Values from experiment

formula, source, unit cell
CaVO3 (orthorhombic perovskite type), measured, "a = 5.326 Å, b = 7.547 Å, c = 5.352 Å"
K2Cr2O7 (α), measured, "a = 7.466 Å, b = 13.409 Å, c = 7.386 Å"
"CsNiF3 (P63/mmc, 6L hexagonal perovskite, metastable high-pressure form II)", measured, "a = 6.05 Å, c = 14.55 Å"
Mg2Ge (300 K), measured, a = 6.393 Å
"CuFeS1.90 (I-42d, chalcopyrite, 298 K)", measured, "a = 5.299 Å, c = 10.434 Å"
Cu3Sb (hexagonal), measured, "a = 2.777 Å, c = 4.367 Å"
PbNb2S5 (orthorhombic), measured, c = 35.67 Å
"FeGe (P6/mmm, hexagonal)", measured, a = 4.997 Å
Nd2Al0.5Si2.5O3.5N3.5 (tetragonal M' phase), measured, a = 7.746 Å
Sr5Nb5O17, measured, "a = 32.456 Å, b = 5.671 Å, c = 3.995 Å"
SrLaAlO4, measured, a = 3.754 Å
"MgB2 (P6/mmm, AlB2 type)", measured, "a = 3.084 Å, c = 3.522 Å"